Measured properties

| compound | formation enthalpy [kJ/mol], lab-measured |
|---|---|
| OsS2 (cubic, 298 K) | -146.9 |
| TlCl (298 K) | -204.9 |
| Na2CO3 (298 K) | -1127.4 |
| CaAl2O4 (298.15 K) | -2326.3 |